composition	electron mobility (measured) [cm²/(V s)]
HgS (298 K)	250
GaP (film, n-type, LPE layer grown with excess Ga2O3 (O-doped), Hall, 1000 K)	10.2
PbSe (cubic, 300 K)	1200
(Al0.02Ga0.98)2O3 (C2/m, film, 2.5e+18 carriers per cm³, β, n-type doped, grown by PAMBE at 600 °C)	77
InSb (film, n-type, S-implanted, annealed 460 C 16 min, residual implant damage, on GaAs, Hall, 77 K)	4200
Si (1e+17 carriers per cm³, n-type, donor doping 1e17 cm-3, read from graph, drift, 300 K)	800
SmS (4.3e+18 carriers per cm³, n-type, 298 K)	22.4
C36Cs (average carrier mobility, donor graphite intercalation compound, in the basal plane, 300 K)	1380
Ga2O3 (C2/m, film, β, n-type, Si-doped, heteroepitaxial on 0° on-axis sapphire, Hall, 298 K)	12.26
SiC (P63mc, 1.7e+17 carriers per cm³, 6H, n-type, sublimation grown, Hall, 293 K)	210
KBr (100 K)	100
GaAs (5.3e+15 carriers per cm³, n-type, undoped, grown by liquid epitaxy, 77 K)	27000
Ge (Fd-3m, diamond, drift, 300 K)	3900
KBr (approximate, 100 K)	100
InAs (77 K)	120000
InSb (bulk)	77000